Measured properties

composition, source, Debye temperature [K]
"Ti0.8619Cr0.1381 (Im-3m, β (bcc), from VRH-averaged elastic constants, brine quenched, elastic)", measured, 345
"Ni67Al25Co8 (from elastic moduli, Leibfried method, elastic)", measured, 379
Rh (calorimetric), measured, 500
"Tl (fit at T near theta/2, calorimetric)", measured, 90
"MgAl2O4 (Fd-3m, spinel, natural, quenched, cation-disordered, elastic, 298 K)", measured, 864
"LaNi2Cu3 (polycrystal, Haucke compound, calorimetric)", measured, 322.9
"Cu2Se (α, cubic)", measured, 235
"Kr (solid, value at 0 K, from heat capacity, calorimetric, 0 K)", measured, 71.9
Pt (calorimetric), measured, 235
"Cl (solid, 58 K)", measured, 115
"Ni (from low-temperature heat capacity, calorimetric)", measured, 450
"Sm (limiting value at 0 K; ultrasonic or calorimetric, not stated which)", measured, 169.5
"Sm0.1Co4Sb12 (skutterudite, nominal composition, measured void occupancy 2.6%, diffraction)", measured, 265
"NiMnSb (bulk, from wave vector dependent scattering)", measured, 312
"Fe (α (bcc), ferromagnetic)", measured, 470
Cr (calorimetric), measured, 486
Cs, measured, 42
YBa2Cu3O7, measured, 425
"Au (from thermal expansion, thermal expansion)", measured, 180
"Ca (Fm-3m, fcc, calorimetric, 298 K)", measured, 230
"CaF2 (Fm-3m, fluorite, from low-temperature specific heat, calorimetric)", measured, 510
"C60 (intermolecular acoustic modes only, Einstein modes fitted separately, calorimetric)", measured, 37
Al (calorimetric), measured, 430
"Pb (elastic, 0 K)", measured, 105
"Se (P3221, hexagonal, low-temperature limit, below 4 K, calorimetric)", measured, 151.7
Sb (calorimetric), measured, 204
"Ti2AlC0.5N0.5 (211 MAX phase, calorimetric)", measured, 671
"RbI (from specific heat between half and 1.5 times theta, calorimetric)", measured, 115
"ZrZn2 (polycrystal, sputtered then annealed at 850 C, may contain some second phase, calorimetric)", measured, 313
W (from measurements near half the Debye temperature), measured, 315
Zr (moderate-temperature value), measured, 250
Sn, measured, 170